| formula | resistivity [μΩ cm], experimental |
|---|---|
| Fe (commercial purity, typical) | 9 |
| Au0.99Ag0.01 (1 at.% impurity dissolved in Au) | 2.8 |
| Zr (773 K) | 115 |
| Gd (298 K) | 133 |
| W | 5.4 |
| Ca (electrical conductivity, 300 K) | 3.9 |
| Gd (polycrystal, 298 K) | 127 |
| Ag5Zn8 (298 K) | 22 |